Measured properties

- Si (rounded to one figure): band gap (lab-measured) 1.0 eV
- SiO2 (amorphous, film, approximate minimum energy to create an electron-hole pair): band gap (lab-measured) 9.0 eV
- AlP: band gap (lab-measured) 2.43 eV
- GaSb (low temperature, exciton energy plus binding energy, exciton spectroscopy): band gap (lab-measured) 0.81 eV
- HgS (vermillion): band gap (lab-measured) 2.0 eV
- ZnS (P63mc, wurtzite, direct): band gap (lab-measured) 3.7 eV
- B (β, 300 K): band gap (lab-measured) 1.5 eV
- GaAs (F-43m, zincblende, minimum gap): band gap (lab-measured) 1.4 eV
- InP: band gap (lab-measured) 1.38 eV
- CuI (F-43m, sphalerite, direct, 298 K): band gap (lab-measured) 2.95 eV
- GaN (F-43m, film, zincblende, grown on MgO, 298 K): band gap (lab-measured) 3.3 eV
- GaAs (film, direct (Gamma), extrapolated to zero pressure, modulated absorption under pressure): band gap (lab-measured) 1.42 eV
- GeS (direct, E parallel to a, along a, 300 K): band gap (lab-measured) 1.65 eV
- AlSb (approximate): band gap (lab-measured) 1.6 eV
- CuGaSe2 (film, 77 K): band gap (lab-measured) 1.72 eV
- GaAs (from Varshni fit, 300 K): band gap (lab-measured) 1.42 eV
- CdTe (film, Zn-doped, sintered screen-printed layer): band gap (lab-measured) 1.44 eV
- Si (diamond, 290 K): band gap (lab-measured) 1.11 eV
- V2O5 (semiconducting phase): band gap (lab-measured) 2.0 eV
- SiC (P63mc, 4H, indirect, below 5 K): band gap (lab-measured) 3.26 eV
- AgGaTe2 (I-42d, chalcopyrite, direct): band gap (lab-measured) 1.32 eV
- Sb2Te3 (lightly doped, 300 K): band gap (lab-measured) 0.3 eV
- GdB66 (thermal gap from thermoelectric power, thermoelectric power vs temperature): band gap (lab-measured) 0.68 eV
- B (R-3m, β-rhombohedral, indirect allowed transition, extrapolated to 0 K, optical absorption, 0 K): band gap (lab-measured) 1.56 eV